Values from experiment

Fe by measurement -> thermal conductivity 69.8 W/(m K)
Ta2C (β, hexagonal) by measurement -> thermal conductivity 20.93 W/(m K)